Values from experiment

## CuMnSb (C1)
Measured results
unit cell: a = 6.05 Å

## Ti8O15 (triclinic Magneli phase, triclinic, alpha 66.54, beta 57.18, gamma 108.51 deg)
Measured results
unit cell: a = 5.526 Å, b = 7.133 Å, c = 44.059 Å

## Nb3Si (bct, metastable crystals in amorphous Nb80Si20 annealed at 873 K)
Measured results
unit cell: a = 10.17 Å, c = 5.16 Å

## H0.5La0.5Ca1.5Nb3O10 (powder, CsCa2Nb3O10 type)
Measured results
unit cell: a = 3.881 Å, c = 14.39 Å

## Y(Fe0.73Mo0.27)12 (I4/mmm, ThMn12 type)
Measured results
unit cell: a = 8.569 Å, c = 4.813 Å

## TmBa2Cu3O7 (nominal O7)
Measured results
unit cell: a = 3.81 Å

## Ag2Se (α, cubic)
Measured results
unit cell: a = 4.983 Å

## Ca9Si6O18(OH)6(H2O)8 (jennite)
Measured results
unit cell: a = 10.576 Å, b = 7.265 Å, c = 10.931 Å

## Zr6Cl12 (R-3, powder, Zr6I12 type)
Measured results
unit cell: a = 12.973 Å, c = 8.782 Å

## Pr2O(CO3)2(H2O)2 (orthorhombic)
Measured results
unit cell: a = 8.16 Å, b = 8.6 Å, c = 7.43 Å

## La0.65Ca0.3Ag0.05MnO3 (polycrystal, orthorhombic perovskite, 298 K)
Measured results
unit cell: a = 5.455 Å, b = 5.474 Å, c = 7.703 Å

## BaSnO3 (Pm-3m, perovskite)
Measured results
unit cell: a = 4.1 Å

## Ni2SiO4 (Fd-3m, spinel)
Measured results
unit cell: a = 8.044 Å

## GdMg3 (Fm-3m, BiF3 type)
Measured results
unit cell: a = 7.31 Å

## ErH3 (hcp)
Measured results
unit cell: a = 3.62 Å, c = 6.53 Å

## La0.8Na0.2MnO3 (polycrystal, rhombohedral, 298 K)
Measured results
unit cell: a = 5.492 Å, c = 13.329 Å

## CePd2P2 (I4/mmm, powder, ThCr2Si2 type)
Measured results
unit cell: a = 4.156 Å, c = 9.887 Å

## BBr3 (P63, hexagonal)
Measured results
unit cell: a = 6.406 Å, c = 6.864 Å

## CuAgS (stromeyerite)
Measured results
unit cell: a = 4.06 Å, c = 7.99 Å

## Pr3Ni6Ga2 (Ce3Ni6Si2 type)
Measured results
unit cell: a = 9.046 Å

## IF7 (cubic, 163 K)
Measured results
unit cell: a = 6.28 Å

## Pd3Sn (Pm-3m, L1_2)
Measured results
unit cell: a = 3.976 Å

## AgFeS2 (I-42d, chalcopyrite, 298 K)
Measured results
unit cell: a = 5.66 Å, c = 10.3 Å

## Ba0.95Ca0.05Ti0.95Zr0.04Sn0.01O3 (orthorhombic perovskite, coexists with tetragonal phase, 298 K)
Measured results
unit cell: a = 4.019 Å, b = 5.647 Å, c = 5.652 Å